Values from experiment

## Pb5(PO4)3Cl (P63/m, pyromorphite)
Measured results
density: 7 g/cm³

## La2S3 (293 K)
Measured results
density: 4.92 g/cm³

## K4Fe(CN)6(H2O)3 (monoclinic, 290 K)
Measured results
density: 1.853 g/cm³

## TiBe12
Measured results
density: 2.288 g/cm³